Values from experiment

- Na0.3MoP2O7 (triclinic): unit cell (measured) a = 4.88 Å, b = 7.01 Å, c = 8.26 Å
- CaMnO3 (orthorhombic perovskite (GdFeO3 type)): unit cell (measured) a = 5.26 Å, b = 5.28 Å, c = 7.45 Å
- La4Ni2.7Fe0.3O10 (Ruddlesden-Popper n = 3): unit cell (measured) a = 5.43 Å, b = 28.01 Å, c = 5.48 Å
- Cd0.78Pd0.22 (γ1, gamma-brass type (D8_1-3), probably of lower symmetry than cubic): unit cell (measured) a = 9.93 Å
- Mn4N (perovskite): unit cell (measured) a = 3.87 Å
- Ba(Mg0.5Re0.5)O3 (perovskite, (NH4)3FeF6 type): unit cell (measured) a = 8.08 Å
- Mo2NiB2 (W2CoB2 type): unit cell (measured) a = 7.08 Å, b = 4.56 Å, c = 3.18 Å
- (NH4)2Mg3H4(PO4)4(H2O)8 (hannayite, synthetic, triclinic cell): unit cell (measured) a = 7.7 Å, b = 11.51 Å, c = 6.7 Å
- NaAl11O17 (P63/mmc, β alumina, nonstoichiometric, 29% excess soda): unit cell (measured) a = 5.59 Å, c = 22.53 Å
- Tl0.3MoO3 (blue bronze): unit cell (measured) c = 10.03 Å
- K2NaNiF6 (Fm-3m, cubic elpasolite): unit cell (measured) a = 8.21 Å
- Ba2Al4Si6O20(H2O)8 (edingtonite): unit cell (measured) a = 9.6 Å, b = 9.6 Å, c = 6.54 Å
- KLaNb2O7: unit cell (measured) a = 3.91 Å, b = 21.6 Å, c = 3.89 Å
- Nb2O5 (H (α), monoclinic): unit cell (measured) a = 21.16 Å, b = 3.82 Å, c = 19.36 Å
- U (γ, bcc, 1078 K): unit cell (measured) a = 3.52 Å
- Cu11Sb4: unit cell (measured) a = 5.51 Å, c = 8.71 Å